With a band gap of about 1.49 eV, Nb₃Se₅Cl₇ is a semiconductor.

The band gap in Cd₄P₂Cl₃ amounts to around 2.21 eV.